Values from experiment

## Ca10(PO4)6(OH)2 (P63/m, ceramic, apatite, sintered, >99.2%)
Measured results
density: 3.16 g/cm³

## NH4I (cubic, relative density, 298 K)
Measured results
density: 2.514 g/cm³

## Li (293 K)
Measured results
density: 0.531 g/cm³

## AlB2 (hexagonal)
Measured results
density: 3.19 g/cm³

## PbO2 (given as specific gravity)
Measured results
density: 9.38 g/cm³

## FeSe2 (Pnnm, ferroselite, directly measured, natural mineral)
Measured results
density: 7.2 g/cm³

## Na2Cr2O7(H2O)2 (P21)
Measured results
density: 2.35 g/cm³

## SiO2 (amorphous, fused silica, printed as specific gravity)
Measured results
density: 2.2 g/cm³